Laboratory data

- SiC (film, boron-related D center, not the shallow boron acceptor, epitaxial layer, for B): defect level above the valence band (measured) 0.55 eV
- Si (shallow trap, plastically deformed p-type Czochralski Si, for dislocation): defect level above the valence band (measured) 0.05 eV
- GaN (film, acceptor, MBE-grown, for Mg): defect level above the valence band (measured) 0.16 eV
- ZnO (wurtzite, acceptor, 1-/2- transition, approximate, for Zn vacancy): defect level above the valence band (measured) 1 eV